Experimental results

As measured, (InSb)0.90(ZnTe)0.10 (film, cubic, polycrystalline film, optical absorption) is found to have an optical gap of 0.38 eV. As measured, Zn0.98Y0.02O (P63mc, film, wurtzite, transmittance, 298 K) is found to have an optical gap of 3.27 eV.